Values from experiment

| composition | cohesive energy [kJ/mol], measured |
|---|---|
| Nb (enthalpy of formation of monatomic gas at 298 K, 298 K) | 723 |
| Zr (heat of sublimation) | 599 |
| Ag (enthalpy of atomization) | 289 |
| Rb (Im-3m, bcc, standard sublimation enthalpy) | 86 |